Measured properties

[experimental] Rb2SiF6: density = 3.34 g/cm³
[experimental] LiCa4(BN2)3 (cubic): density = 2.615 g/cm³
[experimental] Mg(OH)2 (brucite, from specific gravity): density = 2.39 g/cm³
[experimental] PbU2S5 (orthorhombic, experimental density): density = 7.65 g/cm³
[experimental] AgGaGe3S8 (orthorhombic, calculated from X-ray cell): density = 3.4971 g/cm³
[experimental] RbSr2I5 (Eu-doped): density = 4.55 g/cm³
[experimental] MnO2 (P42/mnm, pyrolusite, calculated from X-ray cell): density = 5.148 g/cm³
[experimental] Mg2SiO4 (Pnma, polycrystal, α (olivine), hot-pressed, within 1% of theoretical, 298 K): density = 3.203 g/cm³
[experimental] Sb4O4(SO4)(OH)2 (klebelsbergite, measured specific gravity): density = 4.62 g/cm³
[experimental] Ca3V2Si3O12 (Ia-3d, garnet, 298 K): density = 3.765 g/cm³
[experimental] Cr4C (Fm-3m, D8_4 (cubic chromium carbide, usually called Cr23C6)): density = 6.946 g/cm³
[experimental] Ca3Fe2(SiO4)3 (Ia-3d, garnet, natural demantoid with Cr, average specific gravity): density = 3.84 g/cm³
[experimental] Fe2O3 (hematite, specific gravity of mineral): density = 5.26 g/cm³
[experimental] Cu2GeSe3 (monoclinic, calculated from lattice parameters): density = 5.622 g/cm³
[experimental] Ce (hexagonal): density = 6.657 g/cm³
[experimental] Ba(OH)2 (powder, relative density): density = 4.5 g/cm³
[experimental] CuBi2VO6 (namibite): density = 6.75 g/cm³
[experimental] WCl5 (C2/m): density = 3.875 g/cm³
[experimental] Hf (293 K): density = 13.09 g/cm³
[experimental] NiO (bunsenite, mineral, specific gravity): density = 6.898 g/cm³
[experimental] Zr: density = 6.41 g/cm³
[experimental] MnS (α, cubic, 298 K): density = 4 g/cm³
[experimental] CaAl2SiO6 (pyroxene): density = 3.36 g/cm³
[experimental] Cu (99.99% pure, 298 K): density = 8.9 g/cm³